{"formula": "Pb2Fe2Si2O9 (C2221, melanotekite, calculated from X-ray cell)", "source": "measured", "density [g/cm³]": 6.225}
{"formula": "Mg0.2Fe0.8SiO3 (orthorhombic pyroxene (eulite))", "source": "measured", "density [g/cm³]": 3.8}
{"formula": "PdH0.66 (approximate value)", "source": "measured", "density [g/cm³]": 10.8}
{"formula": "Er (listed as specific gravity)", "source": "measured", "density [g/cm³]": 9.045}
{"formula": "SrTiO3 (cubic, 293 K)", "source": "measured", "density [g/cm³]": 5.116}
{"formula": "Al(OH)3 (gibbsite, specific gravity)", "source": "measured", "density [g/cm³]": 2.35}
{"formula": "BaI2 (Eu-doped)", "source": "measured", "density [g/cm³]": 5.15}
{"formula": "Cu3AsS4 (enargite)", "source": "measured", "density [g/cm³]": 4.43}
{"formula": "YVO4 (Nd-doped)", "source": "measured", "density [g/cm³]": 4.24}
{"formula": "(NH4)2PoCl6 (Fm-3m)", "source": "measured", "density [g/cm³]": 2.76}
{"formula": "Cu2HgSnS4 (tetragonal)", "source": "measured", "density [g/cm³]": 5.66}
{"formula": "Mg(HCO3)(OH)(H2O)2 (P21/c, nesquehonite, measured specific gravity)", "source": "measured", "density [g/cm³]": 1.852}